Reported measurements

Experiments find that Y (α, hexagonal, for Y, along c, 1173 to 1573 K) has an activation energy of diffusion of 252.5 kJ/mol.
Experiment gives Mg (hcp, for Mg, along c, 775 to 906 K) an activation energy of diffusion of 139 kJ/mol.
Experiments find that LuPO4 (I41/amd, zircon structure, 3He, synthetic, for He) has an activation energy of diffusion of 116 kJ/mol.
Experiments find that SiC (α, N-doped, self-diffusion, for C) has an activation energy of diffusion of 791 kJ/mol.
Experiment gives Pr (β (bcc), for Pr) an activation energy of diffusion of 123.1 kJ/mol.
Experiments find that Fe (Im-3m, α, bcc, paramagnetic range, for Fe) has an activation energy of diffusion of 236.5 kJ/mol.
Experiments find that Zr0.67Nb0.31Co0.02 (polycrystal, for Co, 1125 to 1645 K) has an activation energy of diffusion of 194 kJ/mol.
Experiments find that La0.75Ca0.25CrO3 (perovskite, bulk, Sr-Ca interdiffusion, in air, for Sr, 1173 to 1673 K) has an activation energy of diffusion of 318 kJ/mol.